Experiment gives BeO (ceramic, α, 99.5% BeO, 2.90 g/cm3, 673 K) a thermal conductivity of 83.7 W/(m K). Experiments find that Y2O3 (cubic, 373 K) has a thermal conductivity of 14 W/(m K).